[lab-measured] K2CdSnS4 (monoclinic): band gap = 2.2 eV
[lab-measured] LiCl (Fm-3m, rock-salt, approximate): band gap = 9.5 eV
[lab-measured] GaP0.85As0.15 (polycrystal, indirect, photovoltaic and luminescence): band gap = 2.12 eV
[lab-measured] WO3 (bulk): band gap = 2.6 eV
[lab-measured] GaP (indirect, 300 K): band gap = 2.27 eV
[lab-measured] HfO2 (film, CVD film from nitrato precursor): band gap = 5.6 eV
[lab-measured] InSb (thermal band gap, 300 K): band gap = 0.17 eV
[lab-measured] Cs2AgBiBr6 (double perovskite (elpasolite), indirect, approximate): band gap = 2.1 eV